composition	saturation magnetostriction (experimental) [10⁻⁶]
Fe3Al (along [100], 298 K)	42
Co0.4Fe0.6 (along [100])	146.6
Ni0.5Fe0.5 (polycrystal, nominal 50% Ni, 25 um ribbon)	25
Tb3Fe5O12 (along [111], 4.2 K)	2180
Tb0.6Dy0.4 (approximate strain achieved by rod with axis along basal-plane a-axis, along a, 77 K)	6400
Fe (approximate, rounded value, along [111])	-20
Co0.7Fe0.3 (along [100])	81.3
Fe0.764Al0.236	30
Fe3O4 (magnetite, along [111])	78.2
Fe (along [100], 298 K)	20.7
Ni50Fe50	25
Ni83.3Co0.8Mn13.7 (polycrystal, slowly cooled, ordered, 90 K)	-7.6
Fe0.651Ni0.349 (polycrystal, 293 K)	20.3
Ni80.7Co0.6Cu18.7 (polycrystal, 90 K)	-21.5
Ni (bulk and thin film)	-30
Fe83Ga17 (polycrystal, bcc, textured polycrystal, annealed and water-quenched from 730 C, 298 K)	318
Ti0.10Fe2.90O4 (along [100], 173 K)	8
Ho3Fe5O12 (garnet, along [100], 298 K)	-4
Eu3Fe5O12 (garnet, along [100], 298 K)	21
NiFe2O4 (spinel, parallel to applied field)	-30
Ni (along [100], 298 K)	-55
Co0.3Zn0.5Fe2.2O4 (along [111], 298 K)	110
Fe0.988Sn0.012 (along [111], 293 K)	-15
Co0.8Fe2.2O4 (Fd-3m, spinel, along [100], 293 K)	-590